Measured properties

## Y2FeBe2Si2O10 (gadolinite-(Y))
Lab-measured results
unit cell: a = 10 Å, b = 7.57 Å, c = 4.77 Å

## ZrO2 (P42/nmc, tetragonal)
Lab-measured results
unit cell: a = 5.09 Å, c = 5.18 Å

## HoCo12B6 (R-3m, SrNi12B6 type, 298 K)
Lab-measured results
unit cell: c = 7.44 Å

## Ni2MnGa (tetragonal martensite, 4.2 K)
Lab-measured results
unit cell: a = 5.92 Å, c = 5.57 Å

## (Na(H2O)5)0.25MoO3 (powder, orthorhombic, Ammm setting)
Lab-measured results
unit cell: a = 3.88 Å, b = 22.62 Å, c = 3.75 Å

## Li4Ti5O12 (spinel)
Lab-measured results
unit cell: a = 8.36 Å

## Cd2GaSe3Cl (hexagonal)
Lab-measured results
unit cell: a = 4.18 Å, c = 6.84 Å

## N2 (P213, α)
Lab-measured results
unit cell: a = 5.64 Å

## Mg0.9Ni0.1Al2O4 (Fd-3m, spinel)
Lab-measured results
unit cell: a = 8.09 Å

## TbCo0.6Ni0.4 (I41/amd, MoB type)
Lab-measured results
unit cell: a = 3.92 Å, c = 20.96 Å

## K2FeC60 (powder, fcc, nominal composition, from Fe2+ chloride)
Lab-measured results
unit cell: a = 14.24 Å

## Ag3.4Hg2.3GeSe6 (δ, cubic)
Lab-measured results
unit cell: a = 10.78 Å

## SrLiTa2O6F (Fd-3m, pyrochlore)
Lab-measured results
unit cell: a = 10.47 Å

## OsSbSe (arsenopyrite type, 298 K)
Lab-measured results
unit cell: a = 6.39 Å

## Na2S2O3
Lab-measured results
unit cell: a = 8.51 Å, b = 8.15 Å, c = 6.42 Å

## NaAl(H2O)6(SO4)2(H2O)5 (mendozite)
Lab-measured results
unit cell: a = 21.75 Å, b = 9.11 Å, c = 8.3 Å